Experimental results

compound & method & cohesive energy [kJ/mol] \\
\hline
Ni (enthalpy of atomization from standard state, 298 K) & experiment & 431 \\
U (atomisation enthalpy at 298.15 K, 298 K) & experiment & 535.6 \\
CsCl & experiment & 648 \\
Be (atomization enthalpy at 0 K, 0 K) & experiment & 320 \\